As measured, In (tetragonal) is found to have a superconducting temperature of 3.403 K. NbTi (maximum value, nominal alloy composition) was studied experimentally, and its superconducting temperature equals 10.3 K. As measured, UBe13 (approximate, zero field) is found to have a superconducting temperature of 0.9 K. Bi1.6Pb0.4Sr2Ca2Cu3O10 ((Bi,Pb)-2223, tetragonal, approximate, nominal (Bi,Pb)-2223 composition) was studied experimentally, and its superconducting temperature equals 110 K. Ta9Mo31W5Re35Ru20 (tetragonal) was studied experimentally, and its superconducting temperature equals 5.7 K. As measured, Mo0.3Tc0.7 (σ, annealed) is found to have a superconducting temperature of 12 K. As measured, La1.85Sr0.15CuO4 is found to have a superconducting temperature of 33 K. As measured, Zr70Ru30 (amorphous) is found to have a superconducting temperature of 3.7 K.